Reported measurements

Q: What Debye temperature has been measured for Pu0.92Al0.08 (Fm-3m, δ, calorimetric)?
A: 130 K.

Q: What Debye temperature has been measured for Pr (calorimetric)?
A: 120 K.

Task: give the experimental result for Be (P63/mmc, α, A3).
Answer: Debye temperature 1000 K

Q: What Debye temperature has been measured for Hg (solid, mostly from very low temperature heat capacity, calorimetric)?
A: 71.9 K.

Task: give the experimental result for Bi (bulk value, listed beside LEED surface values).
Answer: Debye temperature 116 K

Q: What Debye temperature has been measured for K (from elastic constants, T to 0 K, elastic)?
A: 91 K.

Task: give the experimental result for LiNbO3 (Hill average from single-crystal elastic constants, elastic, 293 K).
Answer: Debye temperature 569.2 K

Task: give the experimental result for Cd (elastic, 0 K).
Answer: Debye temperature 212 K

Task: give the experimental result for MnSi (elastic).
Answer: Debye temperature 660 K

Q: What Debye temperature has been measured for SmS (Fm-3m, NaCl type, diffraction, 298 K)?
A: 155 K.

Task: give the experimental result for Al (approximate, calorimetric).
Answer: Debye temperature 430 K

Q: What Debye temperature has been measured for GeI4 (from recoilless fraction, molecular-crystal model)?
A: 71 K.

Task: give the experimental result for Nd (low-temperature limit (0 K)).
Answer: Debye temperature 163 K

Task: give the experimental result for Sn (white, chosen to fit specific heat at 100-300 K, calorimetric, 100 to 300 K).
Answer: Debye temperature 165 K

Q: What Debye temperature has been measured for Ge (fit where Cv is about half the Dulong-Petit value, calorimetric)?
A: 360 K.

Task: give the experimental result for AgBr (room temperature fit, calorimetric, 298 K).
Answer: Debye temperature 144 K